Reported measurements

| composition | diffusion coefficient [cm²/s], experimental |
|---|---|
| Au (chemical diffusion, initial 15.0 at% Ni, for Ni, 1073 K) | 7.7e-10 |
| Ti (Im-3m, β, partial diffusion coefficient, for Fe, 1373 K) | 7.2e-08 |
| Zn (for Zn, along c, 647.6 K) | 5e-09 |
| Cu1.77Se (interdiffusion against Cu1.77Ag0.05Se, for Ag, 471 K) | 7e-07 |